## SiI4
Experimental results
melting point: 394 K